{"formula": "GaSb (polycrystal, 300 K)", "source": "experimental", "zone-centre TO phonon [meV]": 28.15}
{"formula": "Ga0.27In0.73P0.40As0.60 (F-43m, zincblende, TO2, lower of two TO modes)", "source": "experimental", "zone-centre TO phonon [meV]": 28}
{"formula": "CdS (mode labelled Gamma15)", "source": "experimental", "zone-centre TO phonon [meV]": 30}
{"formula": "Ga0.79Al0.21As (GaAs-like mode, 300 K)", "source": "experimental", "zone-centre TO phonon [meV]": 32.37}
{"formula": "Ge (Fd-3m, diamond, zone-centre optic phonon, LO and TO degenerate)", "source": "experimental", "zone-centre TO phonon [meV]": 37.7}
{"formula": "CdS (wurtzite, 4 K)", "source": "experimental", "zone-centre TO phonon [meV]": 30}
{"formula": "RbI", "source": "experimental", "zone-centre TO phonon [meV]": 9.6}
{"formula": "AlAs", "source": "experimental", "zone-centre TO phonon [meV]": 44.86}
{"formula": "RbBr", "source": "experimental", "zone-centre TO phonon [meV]": 10.9}
{"formula": "ZnS (F-43m, zincblende, 4 K)", "source": "experimental", "zone-centre TO phonon [meV]": 34.2}
{"formula": "InAs0.2Sb0.8 (polycrystal, TO1 of two modes, 300 K)", "source": "experimental", "zone-centre TO phonon [meV]": 25.8}
{"formula": "GaSb (F-43m, zincblende)", "source": "experimental", "zone-centre TO phonon [meV]": 28.3}
{"formula": "InP", "source": "experimental", "zone-centre TO phonon [meV]": 37.1}
{"formula": "InSb", "source": "experimental", "zone-centre TO phonon [meV]": 22}
{"formula": "AlAs", "source": "experimental", "zone-centre TO phonon [meV]": 44.2}
{"formula": "Sn (α)", "source": "experimental", "zone-centre TO phonon [meV]": 24.8}
{"formula": "InSb (F-43m, zincblende)", "source": "experimental", "zone-centre TO phonon [meV]": 22.6}
{"formula": "AlP", "source": "experimental", "zone-centre TO phonon [meV]": 54.3}